Reported measurements

Experiment gives TiO2 (P42/mnm, rutile, along a, 311 K) a thermal conductivity of 5.54 W/(m K).

Experiments find that Al2O3 (ceramic, 99.5% pure, 3.89 g/cm3, 673 K) has a thermal conductivity of 12.6 W/(m K).

Experiments find that Cu (commercial purity, grade T2) has a thermal conductivity of 385.2 W/(m K).

Experiments find that Si3N4 (ceramic, hot-pressed, 873 K) has a thermal conductivity of 22 W/(m K).

Experiments find that Co (hcp) has a thermal conductivity of 96 W/(m K).

Experiment gives ZrO2 (ceramic, 300 K) a thermal conductivity of 2.5 W/(m K).

Experiment gives InSe (R3m, γ, in the basal plane) a thermal conductivity of 10.42 W/(m K).

Experiments find that VC (1230 K) has a thermal conductivity of 39 W/(m K).

Experiment gives CaF2 (artificial crystal, 309 K) a thermal conductivity of 9.71 W/(m K).

Experiment gives Pb10(VO4)6I2 (ceramic, apatite, hot-pressed, 82% dense, 523 K) a thermal conductivity of 0.78 W/(m K).

Experiments find that SiO2 (in the basal plane, 273 K) has a thermal conductivity of 7.2 W/(m K).

Experiment gives Y3Al5O12 (ceramic, garnet, Nd-doped, fine-grained, 298 K) a thermal conductivity of 9.58 W/(m K).

Experiment gives MgAg0.97Sb0.99 (polycrystal, nanostructured, grains below 20 nm, 298 K) a thermal conductivity of 0.7 W/(m K).

Experiment gives KAlSi3O8 (polycrystal, orthoclase, average over crystal orientations, 298 K) a thermal conductivity of 2.31 W/(m K).

Experiment gives Fe (solid) a thermal conductivity of 80 W/(m K).

Experiments find that TiO2 (ceramic, 0% porosity, 673 K) has a thermal conductivity of 3.8 W/(m K).